Values from experiment

By experiment, one obtains for LiBr (Fm-3m, NaCl type) a static permittivity of 13.25. By experiment, one obtains for Ca(Li0.3Nb0.6Ti0.1)O3 (ceramic, microwave frequency, oxygen-deficient O3-δ) a static permittivity of 35.